Measured properties

## SiO2 (P63/mmc, high tridymite, high-temperature form)
Experimental results
unit cell: a = 5.06 Å, c = 8.25 Å